LaGe | experimental | melting point 1350 °C